{"formula": "YBa2Cu3O7 (oxygen content slightly below 7)", "source": "measured", "superconducting temperature [K]": 90}
{"formula": "SmFeAsO0.85F0.15", "source": "measured", "superconducting temperature [K]": 45}
{"formula": "Pd5P2", "source": "measured", "superconducting temperature [K]": 0.7}
{"formula": "Ir0.28W0.72", "source": "measured", "superconducting temperature [K]": 4.49}
{"formula": "InPd (Pm-3m, B2)", "source": "measured", "superconducting temperature [K]": 0.7}
{"formula": "(V0.83Mn0.17)3Si (Pm-3n, Cr3Si type)", "source": "measured", "superconducting temperature [K]": 8.1}
{"formula": "YBa2Cu3O6.95 (Pmmm, orthorhombic)", "source": "measured", "superconducting temperature [K]": 90}
{"formula": "FeTe0.8S0.2 (polycrystal, zero resistivity, after treatment in red or white wine)", "source": "measured", "superconducting temperature [K]": 7.8}
{"formula": "Bi2Sr2Ca2Cu3O10 (n=3, approximate, zero resistance)", "source": "measured", "superconducting temperature [K]": 110}
{"formula": "Ba2YCu4O8 (approximate)", "source": "measured", "superconducting temperature [K]": 80}
{"formula": "ErBa2Cu3O7 (orthorhombic YBa2Cu3O7 type, zero resistance, oxygen content 7-y)", "source": "measured", "superconducting temperature [K]": 91.5}
{"formula": "C8K (powder, stage 1 graphite intercalation compound, made from graphite powder)", "source": "measured", "superconducting temperature [K]": 0.08}
{"formula": "Pb0.98Gd0.02Mo6S8 (polycrystal, Chevrel, nominal composition)", "source": "measured", "superconducting temperature [K]": 14.1}
{"formula": "Tl2CaBa2Cu2O8 (approximate maximum value)", "source": "measured", "superconducting temperature [K]": 119}
{"formula": "Ni0.264Zr0.536Ti0.20 (amorphous)", "source": "measured", "superconducting temperature [K]": 2.6}
{"formula": "Bi0.05In0.95", "source": "measured", "superconducting temperature [K]": 4.65}
{"formula": "Nb0.985O0.0152", "source": "measured", "superconducting temperature [K]": 8.04}
{"formula": "Pr0.83LaCe0.17CuO4 (T', two-step protected vacuum annealed, 900 C then 500 C)", "source": "measured", "superconducting temperature [K]": 5.2}
{"formula": "SnMo6S8 (R-3, polycrystal, Chevrel phase, nominal composition)", "source": "measured", "superconducting temperature [K]": 12.1}
{"formula": "Tc (P63/mmc, hcp)", "source": "measured", "superconducting temperature [K]": 8}
{"formula": "Y0.99Er0.01Rh4B4", "source": "measured", "superconducting temperature [K]": 10.3}
{"formula": "Be22Mo (cubic, Be22Re type)", "source": "measured", "superconducting temperature [K]": 2.51}
{"formula": "MgB2 (film, B film annealed in Mg vapour, grains over 100 nm)", "source": "measured", "superconducting temperature [K]": 40}
{"formula": "CaFe2As1.9P0.1 (I4/mmm, ThCr2Si2 type)", "source": "measured", "superconducting temperature [K]": 15}